| composition | magnetic order, measured |
|---|---|
| Cr0.970Ru0.030 | antiferromagnetic |